Values from experiment

Experiments find that PbS (Fm-3m, NaCl type, approximate value, 300 K) has an electron mobility of 0.08 m²/(V s).
Experiments find that CdSe (highest observed, 77 K) has an electron mobility of 0.34 m²/(V s).
Experiments find that PbS (300 K) has an electron mobility of 0.05 m²/(V s).
Experiments find that InAs0.38Sb0.62 (polycrystal, n-type, 273 K) has an electron mobility of 3.2 m²/(V s).